Values from experiment

Hg0.8Tl0.2Ba2Ca2Cu3O8 (Hg-1223) was studied experimentally, and its superconducting temperature equals 138 K.
YBa2Cu2.8Ni0.2O7 (ceramic, nominal composition, oxygen content 7-delta) was studied experimentally, and its superconducting temperature equals 74 K.
As measured, La (one of two values listed) is found to have a superconducting temperature of 5.8 K.
La1.8Sr0.2CuO4 (oxygen content 4-delta) was studied experimentally, and its superconducting temperature equals 35 K.
PdH (stoichiometric, zero pressure) was studied experimentally, and its superconducting temperature equals 8.8 K.
As measured, ThTl3 is found to have a superconducting temperature of 0.87 K.
Nb3Ga (highest value, sensitive to stoichiometry) was studied experimentally, and its superconducting temperature equals 20 K.
Sm1.02Ba1.98Cu3O7 (oxygenated, oxygen content 7-delta) was studied experimentally, and its superconducting temperature equals 94 K.
Hg (α) was studied experimentally, and its superconducting temperature equals 4.2 K.
KHgC8 (stage 2) was studied experimentally, and its superconducting temperature equals 1.9 K.
As measured, HgBa2CaCu2O6 (Hg1212, maximum, optimally oxygen-doped, nominal oxygen content) is found to have a superconducting temperature of 128 K.
PrMo6Se8 (R-3, Chevrel) was studied experimentally, and its superconducting temperature equals 9.2 K.
As measured, Cd2Re2O7 (pyrochlore, approximate value) is found to have a superconducting temperature of 1 K.
As measured, HgBa2Ca2Cu3O8 (P4/mmm, Hg-1223) is found to have a superconducting temperature of 135 K.
HoBa2Cu4O8 (18O isotope substituted) was studied experimentally, and its superconducting temperature equals 78 K.
Nb3Sn (amorphous, amorphous or highly disordered) was studied experimentally, and its superconducting temperature equals 3 K.
As measured, LaRu4As12 (Im-3, filled skutterudite) is found to have a superconducting temperature of 10 K.
As measured, Ir1.15Nb0.85 (oP12 (IrTa)) is found to have a superconducting temperature of 4.6 K.
NaBi was studied experimentally, and its superconducting temperature equals 2.2 K.
YBa2Cu3O6.9 was studied experimentally, and its superconducting temperature equals 83 K.
As measured, Mo6Se5Br3 (hP15 (PbMo6S8 type)) is found to have a superconducting temperature of 7.1 K.
YBa2Cu2.8Co0.2O7 (polycrystal, onset; oxygen content not determined, nominal O7-d, annealed in O2) was studied experimentally, and its superconducting temperature equals 57 K.
As measured, Cd (hexagonal) is found to have a superconducting temperature of 0.52 K.
La1.874Sr0.126CuO4 (underdoped) was studied experimentally, and its superconducting temperature equals 32 K.
Bi2Sr2CuO6 (orthorhombic) was studied experimentally, and its superconducting temperature equals 6 K.
As measured, La (hexagonal) is found to have a superconducting temperature of 5 K.
CaC6 (graphite intercalation compound, ambient pressure) was studied experimentally, and its superconducting temperature equals 12 K.
As measured, Nb (film, approximate value) is found to have a superconducting temperature of 9 K.
Ti0.25Nb0.75 was studied experimentally, and its superconducting temperature equals 9.9 K.
As measured, Nb3In (Pm-3n, A15) is found to have a superconducting temperature of 9.2 K.
Bi2Sr2Ca2Cu3O10 (ceramic, n=3 polytypoid, ideal formula given) was studied experimentally, and its superconducting temperature equals 110 K.
As measured, Mg(B0.9806C0.0194)2 (polycrystal, zinc stearate doped tape, C content estimated from a axis, minor MgO) is found to have a superconducting temperature of 35 K.